Ca3SiO5 (monoclinic M_II) by measurement -> monoclinic angle β 90.1 °
Cs3BP2 by measurement -> monoclinic angle β 109.77 °
MnDy4S7 (monoclinic, Y5S7 type) by measurement -> monoclinic angle β 105.55 °
CaZn2(AsO4)2(H2O) (prosperite) by measurement -> monoclinic angle β 104.47 °
GeSnS3 (monoclinic) by measurement -> monoclinic angle β 105.45 °
Pb1.46Bi8.36S14 (V-1, pavonite homologue N=2) by measurement -> monoclinic angle β 105 °
Tb3Fe27.2V1.8H5.2 (powder) by measurement -> monoclinic angle β 97.17 °
NaAl3(PO4)2(OH)4 (brazilianite, monoclinic) by measurement -> monoclinic angle β 97.37 °